Values from experiment

Ga0.47In0.53As (GaAs-like mode of two-mode alloy) by measurement -> zone-centre LO phonon 271 cm⁻¹
CaO (Fm-3m, NaCl type) by measurement -> zone-centre LO phonon 557 cm⁻¹
AlAs (F-43m, zincblende, 298 K) by measurement -> zone-centre LO phonon 403 cm⁻¹
Hg0.8Cd0.2Te (F-43m, zincblende, HgTe-like mode, p-type, 77 K) by measurement -> zone-centre LO phonon 140 cm⁻¹
In0.38Ga0.62As (F-43m, film, zincblende, GaAs-type mode, 298 K) by measurement -> zone-centre LO phonon 277 cm⁻¹
InN (P63mc, wurtzite, E1, 300 K) by measurement -> zone-centre LO phonon 593 cm⁻¹
InN (wurtzite, A1, extrapolated to 0 K, 0 K) by measurement -> zone-centre LO phonon 595.8 cm⁻¹
KF (Fm-3m, rock salt) by measurement -> zone-centre LO phonon 334 cm⁻¹
GaN (P63mc, film, wurtzite, E1, n-type, 298 K) by measurement -> zone-centre LO phonon 750 cm⁻¹
SiC (film, β, zincblende) by measurement -> zone-centre LO phonon 973 cm⁻¹
GaN (film, wurtzite, A1, Be-implanted, annealed at 600 °C, 298 K) by measurement -> zone-centre LO phonon 736 cm⁻¹
SiC (P63mc, α, wurtzite, A1) by measurement -> zone-centre LO phonon 964 cm⁻¹
CdS (P63mc, wurtzite) by measurement -> zone-centre LO phonon 306 cm⁻¹
CdS (P63mc, wurtzite) by measurement -> zone-centre LO phonon 319 cm⁻¹
LiH (6Li isotope) by measurement -> zone-centre LO phonon 1129 cm⁻¹
InAs (ZnS structure, 4 K) by measurement -> zone-centre LO phonon 243 cm⁻¹
NiO (Fm-3m, rock-salt) by measurement -> zone-centre LO phonon 542 cm⁻¹
Si (Fd-3m, diamond, 290 K) by measurement -> zone-centre LO phonon 508 cm⁻¹
GaN (P63mc, film, wurtzite, A1, Mg-doped, on sapphire) by measurement -> zone-centre LO phonon 736 cm⁻¹
CuCl (ZnS structure) by measurement -> zone-centre LO phonon 196 cm⁻¹
In0.75Ga0.25As (F-43m, polycrystal, zincblende, GaAs-type mode, 298 K) by measurement -> zone-centre LO phonon 263 cm⁻¹
HgTe (F-43m, zincblende, 298 K) by measurement -> zone-centre LO phonon 137 cm⁻¹
Hg0.8Cd0.2Te (F-43m, zincblende, upper of two LO modes, 77 K) by measurement -> zone-centre LO phonon 157 cm⁻¹
InAs (F-43m, zincblende) by measurement -> zone-centre LO phonon 241 cm⁻¹
CdSe (E1, 77 K) by measurement -> zone-centre LO phonon 214 cm⁻¹
GaN (P63mc, wurtzite, E1) by measurement -> zone-centre LO phonon 743 cm⁻¹
Ge (Fd-3m, diamond, 300 K) by measurement -> zone-centre LO phonon 300.6 cm⁻¹
CoO (Fm-3m, NaCl type, 298 K) by measurement -> zone-centre LO phonon 552 cm⁻¹
CdSe (P63mc, wurtzite, E1) by measurement -> zone-centre LO phonon 209 cm⁻¹
ZnTe (low temperature, from phonon peak separation) by measurement -> zone-centre LO phonon 210 cm⁻¹
GaAs (low electron density limit, 298 K) by measurement -> zone-centre LO phonon 292 cm⁻¹
CeO2 (Fm-3m, fluorite) by measurement -> zone-centre LO phonon 597 cm⁻¹